formula	smallest direct gap (experimental) [eV]
In2Se3 (β, E perpendicular to c, absorption, in the basal plane, 300 K)	1.2
AlAs (298 K)	2.8
TlCl (Pm-3m, CsCl structure, X6+ to X6-, 4.2 K)	3.4
SrO (Fm-3m, NaCl structure, at X, 2 K)	5.8
CuSbS2 (optical absorption, 4 K)	1.7
Si (at zone centre)	3.3
FeSi2 (β, optical measurements, 85 K)	0.9